Experimental results

Experiment gives Ru(NH3)5(N2)Cl2 (relative to Ru metal, for Ru, 4.2 K) an isomer shift of -0.62 mm/s.

Experiment gives FeF2 (against Fe metal, high-spin, for Fe, 77 K) an isomer shift of 1.5 mm/s.

Experiment gives FeCl2 (relative to iron metal at room temperature, for Fe, 77 K) an isomer shift of 1.2 mm/s.

Experiments find that Mg0.9Fe0.1SiO3 (garnet, relative to Fe; octahedral Fe2+; quenched from 18 GPa, 1800 C, for Fe, 298 K) has an isomer shift of 1.1 mm/s.

Experiments find that FeTe2 (against 125I/Cu, for Te, 86 K) has an isomer shift of 0.25 mm/s.

Experiment gives CsI (129I 27.8 keV, against CuI, for I) an isomer shift of 0.007 mm/s.

Experiment gives Y1.5Gd1.5Al0.2Cr0.2Fe4.6O12 (Ia-3d, powder, garnet, against α-Fe at room temperature; octahedral (a) site, for Fe, 298 K) an isomer shift of 0.36 mm/s.

Experiments find that EuF3 (153Eu 83-keV transition, relative to Eu2O3, for Eu, 4.2 K) has an isomer shift of -0.01 mm/s.